Measured properties

Experiment gives BeO (hexagonal, 298 K) a density of 3 g/cm³. Experiments find that Cd0.95Zn0.05Te (polycrystal, vacuum deposited) has a density of 5.8 g/cm³. Experiments find that Pa (Im-3m, β, bcc, 1459 K) has a density of 14 g/cm³. Experiments find that Sr(OH)2(H2O)8 (tetragonal) has a density of 1.9 g/cm³. Experiments find that K2CuCl4(H2O)2 (mitscherlichite) has a density of 2.4 g/cm³. Experiment gives SiC (β, whiskers) a density of 3.2 g/cm³. Experiments find that NI3(NH3) (rhombic) has a density of 3.5 g/cm³. Experiments find that Na2B4O7(H2O)5 (tincalconite, specific gravity) has a density of 1.9 g/cm³. Experiments find that KCuZnTe2 (tetragonal, X-ray density) has a density of 5.2 g/cm³. Experiments find that CaTiO3 (Pnma, orthorhombic phase II, 298 K) has a density of 4.1 g/cm³. Experiments find that Nb (cubic) has a density of 8.6 g/cm³. Experiments find that BaAl2Si3O10(H2O)4 (edingtonite, orthorhombic, natural mineral, Staré Ransko, minor Na, K, Mg) has a density of 2.8 g/cm³.